Laboratory data

AgO (P21/c, monoclinic, 298 K) was studied experimentally, and its formation enthalpy equals -13 kJ/mol.
PbF2 (orthorhombic) was studied experimentally, and its formation enthalpy equals -679 kJ/mol.
As measured, Cr3C2 is found to have a formation enthalpy of -85.35 kJ/mol.
Ti2O3 (298 K) was studied experimentally, and its formation enthalpy equals -1520.9 kJ/mol.
MgBr2 (298 K) was studied experimentally, and its formation enthalpy equals -524 kJ/mol.
As measured, SrO (298 K) is found to have a formation enthalpy of -592.3 kJ/mol.
As measured, K2O3 (298 K) is found to have a formation enthalpy of -523.3 kJ/mol.
ZnSeO4 (298.15 K) was studied experimentally, and its formation enthalpy equals -664.73 kJ/mol.
Fe2O3 (hematite, 298 K) was studied experimentally, and its formation enthalpy equals -824.6 kJ/mol.
As measured, UN1.59 (α, 298.15 K) is found to have a formation enthalpy of -379.2 kJ/mol.
AgCl (298 K) was studied experimentally, and its formation enthalpy equals -126.3 kJ/mol.
As measured, AgIO3 (orthorhombic, 298 K) is found to have a formation enthalpy of -169 kJ/mol.
ScI3 (298 K) was studied experimentally, and its formation enthalpy equals -531.7 kJ/mol.
As measured, LiH (298 K) is found to have a formation enthalpy of -90.64 kJ/mol.
As measured, Rh3S4 (298 K) is found to have a formation enthalpy of -357.73 kJ/mol.
As measured, PdTe (P63/mmc, kotulskite, 298.15 K) is found to have a formation enthalpy of -37.7 kJ/mol.
NbSi2 was studied experimentally, and its formation enthalpy equals -134.2 kJ/mol.
As measured, Al2O3 (γ, 298 K) is found to have a formation enthalpy of -1637.2 kJ/mol.
As measured, MgCl2 (rhombohedral, 298 K) is found to have a formation enthalpy of -641.4 kJ/mol.
Ca2SiO4 (β (larnite), 298 K) was studied experimentally, and its formation enthalpy equals -2307 kJ/mol.
As measured, Na2W2O7 is found to have a formation enthalpy of -2401 kJ/mol.
P4S9 (298 K) was studied experimentally, and its formation enthalpy equals -292.1 kJ/mol.
SiO2 (298 K) was studied experimentally, and its formation enthalpy equals -910.44 kJ/mol.
As measured, KOCN (298 K) is found to have a formation enthalpy of -418.65 kJ/mol.
As measured, CoSi2 (298 K) is found to have a formation enthalpy of -99 kJ/mol.
NiO (298 K) was studied experimentally, and its formation enthalpy equals -240.8 kJ/mol.
NH4HSO3 (298 K) was studied experimentally, and its formation enthalpy equals -768.6 kJ/mol.
NaN3 (trigonal, 298 K) was studied experimentally, and its formation enthalpy equals 20 kJ/mol.
Tl(OH)3 was studied experimentally, and its formation enthalpy equals -653 kJ/mol.
As measured, WO2.90 (298.15 K) is found to have a formation enthalpy of -818.4 kJ/mol.
As measured, SrO2 (I4/mmm, 298 K) is found to have a formation enthalpy of -633.5 kJ/mol.
As measured, RbI (cubic, 298 K) is found to have a formation enthalpy of -334 kJ/mol.